Reported measurements

formula	Néel temperature (lab-measured) [K]
Li2IrO3 (γ, incommensurate spiral order)	38
ErNiGe (Pnma, TiNiSi type)	2.9
Mn2SnO4 (Fd-3m, spinel, slightly oxidised sample, mean Mn oxidation state 2.12)	58
ErSb (Fm-3m, first-order transition)	3.5